By experiment, one obtains for LiI (5s, for I) a core-level binding energy of 13.5 eV.
By experiment, one obtains for WO3 (amorphous, film, 4f7/2, W6+ state, CVD film deposited at 400 C, for W) a core-level binding energy of 36 eV.
Measurements on U (5p3/2, one-particle approximation not valid, for U) yield a core-level binding energy of 192 eV.
By experiment, one obtains for Ba0.9Sr0.1TiO3 (film, 3d3/2, C 1s at 284.8 eV, nominal composition, nanorod coating with minor TiO2, for Sr) a core-level binding energy of 134.4 eV.
By experiment, one obtains for Y2O3 (1s, referenced to C 1s at 285.0 eV, for O) a core-level binding energy of 529.5 eV.
Measurements on Pt (4f7/2, for Pt) yield a core-level binding energy of 70.7 eV.
By experiment, one obtains for CrI3 (2p3/2, for Cr) a core-level binding energy of 576.7 eV.
By experiment, one obtains for NiFe2O4 (spinel, 2p1/2, for Fe) a core-level binding energy of 726.1 eV.
By experiment, one obtains for CeO2 (Ce 5p, for Ce) a core-level binding energy of 18 eV.
Measurements on Tl (4p1/2, for Tl) yield a core-level binding energy of 721 eV.
Measurements on CsPbIBr2 (film, α, 3d5/2, undoped, for Cs) yield a core-level binding energy of 724.62 eV.
By experiment, one obtains for Y2O3 (film, Y 3d3/2, C 1s reference at 285 eV, for Y) a core-level binding energy of 158.3 eV.
Measurements on Si (2p, for Si) yield a core-level binding energy of 99.44 eV.
Measurements on Ag (3p1/2, for Ag) yield a core-level binding energy of 603 eV.
Measurements on Pr (M4, for Pr) yield a core-level binding energy of 951 eV.
By experiment, one obtains for Cd (4d5/2, relative to top of filled bands, for Cd) a core-level binding energy of 10.62 eV.
By experiment, one obtains for TiO2 (I41/amd, polycrystal, anatase, 2p1/2, Ti4+, nanocrystalline, unsputtered, for Ti) a core-level binding energy of 465.1 eV.
By experiment, one obtains for La2O3 (3d5/2, lower-energy peak of two (other at 837.8 eV), for La) a core-level binding energy of 834.4 eV.
Measurements on In (M4 (3d3/2), for In) yield a core-level binding energy of 451 eV.
Measurements on Au (film, 4f line, evaporated Au with bulk-like particle size, calibration standard, for Au) yield a core-level binding energy of 84 eV.
Measurements on MnBi4Te7 (4f5/2, for Bi) yield a core-level binding energy of 163.01 eV.
By experiment, one obtains for SiO2 (O 1s, for O) a core-level binding energy of 532.4 eV.
By experiment, one obtains for K3Co(CN)6 (3p, for Co) a core-level binding energy of 63 eV.
By experiment, one obtains for Ni (2s, relative to Fermi level, for Ni) a core-level binding energy of 1008.6 eV.